Experiment gives Gd0.15Ca0.85MnO3 a Néel temperature of 119 K. Experiments find that CoVO3 (triclinic distorted ilmenite) has a Néel temperature of 142 K.